In the laboratory, Pb (low-angle boundary, misorientation 12.00 deg) shows a grain-boundary energy of 0.15 J/m².
In the laboratory, Fe (γ, general grain boundary) shows a grain-boundary energy of 0.76 J/m².
In the laboratory, Al (polycrystal, nonspecial (random) boundaries, 900 K) shows a grain-boundary energy of 0.34 J/m².
According to lab measurements, Au (twin boundary) has a grain-boundary energy of 0.01 J/m².
According to lab measurements, Al2O3 (approximate) has a grain-boundary energy of 0.4 J/m².
According to lab measurements, Cu (coherent twin boundary) has a grain-boundary energy of 0.021 J/m².
In the laboratory, Pt (polycrystal, fcc, general grain boundary, 1573 K) shows a grain-boundary energy of 0.66 J/m².